Reported measurements

- Zr0.9482Y0.0518O1.9741 (monoclinic, hydrothermally treated, then reheated at 1300 C in air to remove OH): unit cell (lab-measured) a = 5.17 Å, b = 5.193 Å, c = 5.322 Å
- Ba3Co2Fe24O41 (Z-type): unit cell (lab-measured) a = 5.91 Å, c = 52.3 Å
- BaFe12O19 (film, phase in composite film on Si (100)): unit cell (lab-measured) a = 5.885 Å, c = 23.462 Å
- NaAlSi2O6(H2O) (analcite, cubic): unit cell (lab-measured) a = 13.68 Å
- HNO3(H2O)3: unit cell (lab-measured) a = 9.5 Å, b = 14.66 Å
- SrTiO3 (E2_1 (perovskite type), listed as cubic): unit cell (lab-measured) a = 3.92 Å
- LiNi0.5Mn1.5O4 (spinel): unit cell (lab-measured) a = 8.178 Å
- Y0.35Th0.65B6 (cubic): unit cell (lab-measured) a = 4.106 Å
- RbH2PO4 (I-42d, H2_2 (KH2PO4 type)): unit cell (lab-measured) a = 7.58 Å, c = 7.28 Å
- Al(OH)3 (bayerite): unit cell (lab-measured) a = 5.01 Å, c = 4.69 Å
- KAlSi3O8 (low microcline): unit cell (lab-measured) a = 8.592 Å
- VC0.71H0.19 (fcc): unit cell (lab-measured) a = 4.16 Å
- Tb2O3 (monoclinic B-type): unit cell (lab-measured) c = 8.725 Å
- TmCoSn (TiNiSi type): unit cell (lab-measured) a = 7.082 Å, b = 4.456 Å, c = 7.445 Å
- Al0.0024Zn0.9976 (α, hexagonal): unit cell (lab-measured) a = 2.658 Å, c = 4.939 Å
- UPt3 (P63/mmc): unit cell (lab-measured) a = 5.754 Å, c = 4.89 Å
- P4S9 (monoclinic, P21/n setting): unit cell (lab-measured) a = 8.555 Å, b = 12.637 Å, c = 12.453 Å
- AgCd (P63/mmc, A3): unit cell (lab-measured) a = 2.975 Å, c = 4.825 Å
- HoTl (Pm-3m, CsCl type, 298 K): unit cell (lab-measured) a = 3.735 Å
- AuTl2 (I4/mcm, CuAl2 type (C16), metastable, splat cooled): unit cell (lab-measured) a = 7.07 Å, c = 5.55 Å
- Cd0.7Co0.1Mg0.2Al2O4 (Fd-3m, spinel): unit cell (lab-measured) a = 8.249 Å
- Ba2La8Si6O26 (apatite): unit cell (lab-measured) a = 9.77 Å, c = 7.32 Å
- CsNO3 (low-temperature rhombohedral, below 161 C, hexagonal cell): unit cell (lab-measured) c = 7.68 Å
- Ti2O3 (α): unit cell (lab-measured) c = 13.61 Å